Values from experiment

Researchers measured Be2C (298.15 K) and found that its heat capacity is 10.34 cal/(mol K). When Ni3C (298 K) is measured, the heat capacity is 25.491 cal/(mol K).